Measured properties

Researchers measured K2CO3(H2O)2 (orthorhombic) and found that its density is 2.043 g/cm³.